PbO2 (P42/mnm, rutile, to CaCl2 type) by measurement -> transition pressure 4 GPa
Ba (upper transition, not from the ambient phase, 298 K) by measurement -> transition pressure 12.3 GPa
BeS (ZnS type, to NaCl or NiAs type (coordination 4 to 6)) by measurement -> transition pressure 51 GPa
YH3 (fcc, to metallic state, band gap closure without structural change) by measurement -> transition pressure 23 GPa
PbTiO3 (tetragonal (I), to cubic; alcohol pressure medium) by measurement -> transition pressure 11.5 GPa
SiC (F-43m, 3C (zinc-blende, B3), to rocksalt (B1), on compression, 298 K) by measurement -> transition pressure 100 GPa
ZrO2 (P21/c, baddeleyite, to orthorhombic-I (Pbca), approximate, depends on grain size) by measurement -> transition pressure 3 GPa
Na (Im-3m, bcc, to fcc (cF4, Cu type), 298 K) by measurement -> transition pressure 65 GPa
Si (Cmce, Si-VI orthorhombic, to hexagonal close packed (Si-VII)) by measurement -> transition pressure 42 GPa
CdAl2Se4 (tetragonal, chalcopyrite type, to disordered rock-salt, 80 K) by measurement -> transition pressure 9.1 GPa
NH4HSO4 (I, to II, 313 K) by measurement -> transition pressure 0.12 GPa
YVO4 (scheelite, to M-fergusonite structure, second order, approximate onset) by measurement -> transition pressure 23 GPa